Forbidden gap
- Ag2HgSnS4: 1.38 eV
- strontium stannate (SrSnO3): 4.16 eV